Experiment gives Fe (bcc) a melting point of 1811 K. Experiment gives FeI2 (II (high-temperature)) a melting point of 860 K. Experiments find that Y2O3 (cubic) has a melting point of 2650 K. Experiments find that BeO has a melting point of 2701 K.